{"formula": "NaIO4 (298 K)", "source": "lab-measured", "standard entropy [J/(mol K)]": 163}
{"formula": "EuCl3(H2O)6 (298 K)", "source": "lab-measured", "standard entropy [J/(mol K)]": 407}
{"formula": "TaFe2 (298 K)", "source": "lab-measured", "standard entropy [J/(mol K)]": 107}
{"formula": "Ta2O5 (298 K)", "source": "lab-measured", "standard entropy [J/(mol K)]": 143}
{"formula": "LiBO2 (298.15 K)", "source": "lab-measured", "standard entropy [J/(mol K)]": 52}
{"formula": "FeMoO4 (298 K)", "source": "lab-measured", "standard entropy [J/(mol K)]": 129}
{"formula": "Sc(OH)3 (298 K)", "source": "lab-measured", "standard entropy [J/(mol K)]": 100}
{"formula": "KBr (298 K)", "source": "lab-measured", "standard entropy [J/(mol K)]": 97}
{"formula": "VN (Fm-3m, NaCl type, 298 K)", "source": "lab-measured", "standard entropy [J/(mol K)]": 37}
{"formula": "PbWO4 (298 K)", "source": "lab-measured", "standard entropy [J/(mol K)]": 167}
{"formula": "Mn(VO3)2 (298 K)", "source": "lab-measured", "standard entropy [J/(mol K)]": 199}
{"formula": "P (white, 298 K)", "source": "lab-measured", "standard entropy [J/(mol K)]": 41}
{"formula": "NaF (298 K)", "source": "lab-measured", "standard entropy [J/(mol K)]": 51}
{"formula": "CuCN (298 K)", "source": "lab-measured", "standard entropy [J/(mol K)]": 90}
{"formula": "HgCl2 (298 K)", "source": "lab-measured", "standard entropy [J/(mol K)]": 144}
{"formula": "MgCO3 (R-3c, magnesite, assessed for consistency with phase equilibria, 298 K)", "source": "lab-measured", "standard entropy [J/(mol K)]": 65}
{"formula": "MnCl2 (298 K)", "source": "lab-measured", "standard entropy [J/(mol K)]": 118}
{"formula": "Al6Si2O13 (mullite, 298 K)", "source": "lab-measured", "standard entropy [J/(mol K)]": 274}
{"formula": "TiAl3 (298 K)", "source": "lab-measured", "standard entropy [J/(mol K)]": 95}
{"formula": "CdBr2(H2O)4 (298 K)", "source": "lab-measured", "standard entropy [J/(mol K)]": 316}
{"formula": "Ru (hcp, 298 K)", "source": "lab-measured", "standard entropy [J/(mol K)]": 28}
{"formula": "I2 (rhombic)", "source": "lab-measured", "standard entropy [J/(mol K)]": 116}
{"formula": "Cu(IO3)2 (298.15 K)", "source": "lab-measured", "standard entropy [J/(mol K)]": 222}
{"formula": "BeS (cubic, 298 K)", "source": "lab-measured", "standard entropy [J/(mol K)]": 35}